Laboratory data

Researchers measured Ta2O5 (amorphous, film, dual ion beam sputtered, as deposited) and found that its Young's modulus is 132 GPa.